Values from experiment

compound, source, unit cell
"Kr (Fm-3m, fcc)", measured, a = 5.706 Å